Laboratory data

| formula | electron mobility [cm²/(V s)], experimental |
|---|---|
| InN (F-43m, film, 1e+20 carriers per cm³, zincblende, n-type, on GaAs) | 220 |
| Se (amorphous, approximate, trap-controlled drift mobility, drift, 298 K) | 0.005 |
| Si (film, lamp-recrystallised 0.5 micron film on insulator, resistivity 1.2 ohm cm, Hall) | 690 |
| ZnO (film, 5e+20 carriers per cm³, F-doped, 0.5 at.%, Hall) | 31.2 |
| GaAs (low field, 500 K) | 5000 |
| SiC (4H, low doping, below 1e15 cm-3) | 1140 |
| ZnIn2S4 | 19 |
| InP (5e+16 carriers per cm³, n-type, undoped, solution-grown, partially compensated, Hall, 77 K) | 7100 |